{"formula": "Al70Pd20Mn10 (quasicrystal)", "source": "measured", "Young's modulus [GPa]": 200}
{"formula": "CaF2 (fluorite, along [100])", "source": "measured", "Young's modulus [GPa]": 144.2}
{"formula": "Cu (polycrystal, annealed)", "source": "measured", "Young's modulus [GPa]": 124}
{"formula": "Ba0.87Pb0.03Ca0.10TiO3 (ceramic, composition converted from 90:4:6 by mass)", "source": "measured", "Young's modulus [GPa]": 124}
{"formula": "Ba8Al16Ga2Si26P2 (polycrystal, clathrate, nominal composition)", "source": "measured", "Young's modulus [GPa]": 102.55}
{"formula": "Fe (minimum over crystal directions, 298 K)", "source": "measured", "Young's modulus [GPa]": 125}
{"formula": "KCr(SO4)2(H2O)12 (alum, cubic, along [110])", "source": "measured", "Young's modulus [GPa]": 17.4}
{"formula": "SiO2 (amorphous, in tension)", "source": "measured", "Young's modulus [GPa]": 72.4}
{"formula": "WC (298 K)", "source": "measured", "Young's modulus [GPa]": 667}
{"formula": "BaTiO3 (298 K)", "source": "measured", "Young's modulus [GPa]": 125}
{"formula": "TiC (Fm-3m, NaCl type)", "source": "measured", "Young's modulus [GPa]": 470}
{"formula": "WC (ceramic)", "source": "measured", "Young's modulus [GPa]": 690}
{"formula": "AlN", "source": "measured", "Young's modulus [GPa]": 340}
{"formula": "Cu (quasi-isotropic, 298 K)", "source": "measured", "Young's modulus [GPa]": 121.69}
{"formula": "Ir (Fm-3m, fcc)", "source": "measured", "Young's modulus [GPa]": 516}
{"formula": "Pu (α-Pu)", "source": "measured", "Young's modulus [GPa]": 92.7}
{"formula": "Co73Si15B12 (amorphous)", "source": "measured", "Young's modulus [GPa]": 88}
{"formula": "Sc2O3 (ceramic)", "source": "measured", "Young's modulus [GPa]": 225}
{"formula": "SiC (ceramic, typical value)", "source": "measured", "Young's modulus [GPa]": 345}
{"formula": "P (black phosphorus, suspended nanosheet thicker than 30 nm, bulk-like, in the basal plane)", "source": "measured", "Young's modulus [GPa]": 89.7}
{"formula": "Dy (α (hcp), 300 K)", "source": "measured", "Young's modulus [GPa]": 61.4}
{"formula": "MgGa2O4 (Fd-3m, spinel, calculated from measured stiffnesses, along [100], 298 K)", "source": "measured", "Young's modulus [GPa]": 178}
{"formula": "Be (at 273 or 293 K)", "source": "measured", "Young's modulus [GPa]": 300}
{"formula": "BN (ceramic, hexagonal, hot-pressed, 97% BN, perpendicular to molding pressure, 297 K)", "source": "measured", "Young's modulus [GPa]": 33.9}
{"formula": "CoSn3", "source": "measured", "Young's modulus [GPa]": 98.5}
{"formula": "Cu0.530Ni0.470 (polycrystal, 298 K)", "source": "measured", "Young's modulus [GPa]": 162.4}
{"formula": "ZnO (ceramic, pore-free)", "source": "measured", "Young's modulus [GPa]": 123.5}
{"formula": "SiC (ceramic, sintered)", "source": "measured", "Young's modulus [GPa]": 467}
{"formula": "U (dynamic modulus, 293 K)", "source": "measured", "Young's modulus [GPa]": 206}
{"formula": "Si (polycrystal, LPCVD polysilicon film, 0.2 um thick, deposited at 630 C)", "source": "measured", "Young's modulus [GPa]": 160}
{"formula": "Bi (rhombohedral)", "source": "measured", "Young's modulus [GPa]": 34.13}
{"formula": "Cr2AlC (polycrystal, parallel to compaction direction, sample density 4.95 g/cm3)", "source": "measured", "Young's modulus [GPa]": 299}